Values from experiment

As measured, Bi2Sr1.4La0.6Nb2MnO12 (I4/mmm, Aurivillius) is found to have a unit cell of a = 3.9 Å, c = 32.807 Å.

As measured, Na2BeSi2O6 (chkalovite) is found to have a unit cell of a = 21.129 Å, b = 6.881 Å, c = 21.188 Å.

As measured, LiMg0.5Ti1.5O4 (spinel, with cation-ordering superstructure) is found to have a unit cell of a = 8.37 Å.

Pb(Zn0.0667Nb0.1333Zr0.4Ti0.4)O3 (ceramic, tetragonal perovskite, doped with 0.2 wt% CoCO3) was studied experimentally, and its unit cell equals a = 3.998 Å, c = 4.039 Å.

Cu2ZnSnS4 (kesterite) was studied experimentally, and its unit cell equals a = 5.424 Å, c = 10.861 Å.

Zr5Si3 (P63/mcm, Mn5Si3 type) was studied experimentally, and its unit cell equals a = 7.87 Å, c = 5.54 Å.

As measured, Sr3Sc(BO3)3 (R-3) is found to have a unit cell of a = 12.135 Å, c = 9.184 Å.

As measured, Bi4Sr4Ca2Cu4O16 (ceramic, tetragonal, tetragonal subcell) is found to have a unit cell of a = 3.82 Å, c = 30.68 Å.

AlPO4 (P3121, berlinite (alpha)) was studied experimentally, and its unit cell equals a = 4.941 Å, c = 10.94 Å.

As measured, Tb(OH)3 (P63/m) is found to have a unit cell of a = 6.315 Å, c = 3.603 Å.

Fe2(PO4)(SO4)(OH)(H2O)5 (diadochite (destinezite), triclinic) was studied experimentally, and its unit cell equals a = 9.61 Å, b = 9.77 Å, c = 7.36 Å.

AlO(OH) (diaspore) was studied experimentally, and its unit cell equals a = 4.4 Å, b = 9.38 Å, c = 2.83 Å.

As measured, LiGaSe2 is found to have a unit cell of b = 8.237 Å.

As measured, Ag5SbS4 (stephanite) is found to have a unit cell of c = 8.5 Å.

As measured, Nb2AsC (211 MAX phase) is found to have a unit cell of a = 3.31 Å, c = 11.9 Å.

Co(OH)1.5Br0.33Cl0.17 (P-3m1, CdI2 type (C6)) was studied experimentally, and its unit cell equals a = 3.28 Å, c = 5.6 Å.

As measured, Ge (Fd-3m, diamond type, 298 K) is found to have a unit cell of a = 5.659 Å.

As measured, GdB6 (Pm-3m, CaB6 type) is found to have a unit cell of a = 4.108 Å.

PtAl2 (Fm-3m, fluorite, 298 K) was studied experimentally, and its unit cell equals a = 5.91 Å.

Pd (fcc) was studied experimentally, and its unit cell equals a = 3.888 Å.

As measured, YH2 (cubic) is found to have a unit cell of a = 5.195 Å.

Ag2O (cuprite type) was studied experimentally, and its unit cell equals a = 4.73 Å.

As measured, B26P (rhombohedral) is found to have a unit cell of a = 5.84 Å, c = 11.75 Å.

As measured, SiO2 (keatite, 298 K) is found to have a unit cell of c = 8.59 Å.